Measured properties

Task: give the experimental result for Mo (for S, 2493 to 2743 K).
Answer: diffusion prefactor D0 220 cm²/s

Q: What diffusion prefactor D0 has been measured for InSb (for Fe, 713 to 783 K)?
A: 1e-07 cm²/s.

Q: What diffusion prefactor D0 has been measured for Si (film, relaxed MBE layer, for B, 1073 to 1173 K)?
A: 0.00034 cm²/s.

Task: give the experimental result for Fe0.745Mn0.255 (polycrystal, for Fe, 1263 to 1573 K).
Answer: diffusion prefactor D0 0.85 cm²/s

Task: give the experimental result for Al0.9995Si0.0005 (polycrystal, for Zn, 673 to 837 K).
Answer: diffusion prefactor D0 0.23 cm²/s

Task: give the experimental result for Co0.726Ni0.274 (polycrystal, contains 0.1-0.2 Mg, for Co).
Answer: diffusion prefactor D0 0.7 cm²/s

Q: What diffusion prefactor D0 has been measured for Mg (P63/mmc, hcp, bulk self-diffusion, for Mg)?
A: 1 cm²/s.

Q: What diffusion prefactor D0 has been measured for Fe0.9885Mo0.0115 (α, chemical interdiffusion, 1.1-1.2 at% Mo, for Mo, 1203 to 1533 K)?
A: 3.47 cm²/s.

Task: give the experimental result for Nb0.9898Zr0.0102 (polycrystal, for O, 873 to 1373 K).
Answer: diffusion prefactor D0 0.000411 cm²/s

Task: give the experimental result for U0.84Mo0.16 (γ, chemical interdiffusion, for Mo, 1123 to 1323 K).
Answer: diffusion prefactor D0 0.096 cm²/s

Q: What diffusion prefactor D0 has been measured for KCl (for Hg)?
A: 8.18e-05 cm²/s.

Q: What diffusion prefactor D0 has been measured for Zn (for Ni, along c, 563 to 663 K)?
A: 8.1 cm²/s.